{"formula": "GaP0.9As0.1 (4e+17 carriers per cm³, 125 K)", "source": "experimental", "electron mobility [cm²/(V s)]": 300}
{"formula": "InAs (F-43m, 1e+17 carriers per cm³, zincblende, approximate, doping about 1e17 cm-3, 77 K)", "source": "experimental", "electron mobility [cm²/(V s)]": 35000}
{"formula": "C (Fd-3m, film, diamond, n-type, P-doped, highest value, Hall, 298 K)", "source": "experimental", "electron mobility [cm²/(V s)]": 660}
{"formula": "CdS (Hall, 300 K)", "source": "experimental", "electron mobility [cm²/(V s)]": 324}
{"formula": "Ga0.47In0.53As", "source": "experimental", "electron mobility [cm²/(V s)]": 8500}
{"formula": "Al0.087Ga0.913As (film, n-type, OMVPE epitaxial layer, Hall, 77 K)", "source": "experimental", "electron mobility [cm²/(V s)]": 28000}
{"formula": "GaN (film, 5e+19 carriers per cm³, n-type, unintentionally doped, high-pressure solution growth)", "source": "experimental", "electron mobility [cm²/(V s)]": 60}
{"formula": "InSb (stoichiometric solid, R times sigma, extrapolated to melting point, Hall)", "source": "experimental", "electron mobility [cm²/(V s)]": 8000}
{"formula": "InAs (undoped bulk, 298 K)", "source": "experimental", "electron mobility [cm²/(V s)]": 40000}
{"formula": "In0.52Al0.48As (doped n-type, majority carriers, 298 K)", "source": "experimental", "electron mobility [cm²/(V s)]": 900}
{"formula": "In2O3 (film, 2e+20 carriers per cm³, Zr-doped, about 1 at.% Zr, epitaxial on YSZ, approximate, read from a figure)", "source": "experimental", "electron mobility [cm²/(V s)]": 75}
{"formula": "ZnO (film, 2.1e+20 carriers per cm³, n-type, Hf-doped 1.7 at.%, ALD at 220 C)", "source": "experimental", "electron mobility [cm²/(V s)]": 17}